Experimental results

Q: What elastic constant C12 has been measured for RbF (295 K)?
A: 14 GPa.